In the laboratory, Nb (Im-3m, bcc) shows a Young's modulus of 106 GPa.
In the laboratory, MgAl2O4 (spinel) shows a Young's modulus of 273.83 GPa.
In the laboratory, SiC (F-43m, β) shows a Young's modulus of 436 GPa.
According to lab measurements, TiB2 (powder, reinforcement particulate) has a Young's modulus of 530 GPa.
In the laboratory, MoS2 (film, suspended nanosheets, 5 to 25 layers, mean) shows a Young's modulus of 330 GPa.
According to lab measurements, (ZrO2)0.98(Y2O3)0.02 (ceramic, tetragonal, coated starting powder) has a Young's modulus of 170 GPa.
In the laboratory, Cu12Sb4S13 (tetrahedrite) shows a Young's modulus of 34 GPa.
According to lab measurements, Be (polycrystal, hcp, hot-pressed, tensile modulus, 293 K) has a Young's modulus of 302 GPa.
According to lab measurements, Ta0.8W0.2 (polycrystal, powder metallurgy, read from smoothed curve) has a Young's modulus of 269 GPa.
In the laboratory, CsPbBr3 shows a Young's modulus of 15.8 GPa.
In the laboratory, PbSiO3 (amorphous) shows a Young's modulus of 44.08 GPa.
In the laboratory, Si3N4 (ceramic, hot-pressed) shows a Young's modulus of 317 GPa.
According to lab measurements, Fe80P15C5 (amorphous) has a Young's modulus of 122 GPa.
In the laboratory, SiO2 (amorphous, nanobeam, thermally grown oxide) shows a Young's modulus of 85 GPa.
According to lab measurements, SiC (ceramic, density 3.17 g/cm3) has a Young's modulus of 427 GPa.
According to lab measurements, Al (polycrystal, quasistatic, commercial heat-exchanger material, 300 K) has a Young's modulus of 73 GPa.